Measured properties

Experiment gives ZnSO4(H2O)6 (at 589 nm, bianchite, middle principal value) a refractive index of 1.4895.
Experiments find that H5CoF7(H2O)6 (at 589 nm, middle principal value) has a refractive index of 1.384.
Experiment gives (PbMg0.3333Nb0.6667O3)0.70(PbTiO3)0.30 (at 633 nm, poled along <111>, in the basal plane, 298 K) a refractive index of 2.59.
Experiments find that Fe2(SO4)3(H2O)9 (at 671 nm, coquimbite, in the basal plane) has a refractive index of 1.5469.
Experiments find that CuCl (at 589 nm, nantokite, cubic) has a refractive index of 1.93.
Experiment gives AlN (film, at 300 nm) a refractive index of 1.89.
Experiments find that FeBO3 (R-3c, at 525 nm, calcite type) has a refractive index of 2.1.
Experiment gives NiAs (P63/mmc, at 589 nm, niccolite, along c) a refractive index of 1.8.
Experiment gives La2O3 (film, at 2000 nm) a refractive index of 1.82.
Experiments find that PbWO4 (at 420 nm, at luminescence peak) has a refractive index of 2.2.
Experiment gives FeCr2O4 (Fd-3m, chromite, spinel, natural mineral) a refractive index of 2.08.
Experiment gives CsCr(SO4)2(H2O)12 (at 656 nm, alum, 279 to 285 K) a refractive index of 1.4784.